formula	Curie-Weiss temperature (experimental) [K]
CeB6	-82
RbMg0.45Mn0.55Cl3	-190
(CuBr)Sr2Nb3O10 (P4/mmm)	20.9
GdCl3	2.9
Cr(NH3)5Cl2	0
MnSO4 (fit to data above 0 C)	-19
DyRh4B4 (high-temperature Curie-Weiss fit)	19.3
GdB4 (P4/mbm, UB4 type)	-66
Mn(IO3)2	-7
CePt2	-25
CeP (fit above 10 K)	5
Nd0.5Ca0.2Sr0.3MnO3	200.27
Tb (in the basal plane)	239
Cs2MnCl4 (alpha, orthorhombic)	-4
LaCrO3	-600
GdBa2Cu3O7 (approximate, fitted above Tc, oxygen content given only as 6+delta)	-4
La0.90Th0.10 (polycrystal, fcc, dilute Ce impurities in this host, host susceptibility subtracted, Curie-Weiss fit, for Ce)	-24
K2FeF5	-125
V3O7 (C2/c, uncertainty 5 K, V2O5 susceptibility subtracted)	10
La1.85Sr0.15Cu0.925Ni0.075O4 (tetragonal, fit 15-300 K with temperature-independent term)	-1
DySb	-4
Ho2Ti2O7 (pyrochlore)	1.9
CrCl3	30
GdMn12	-25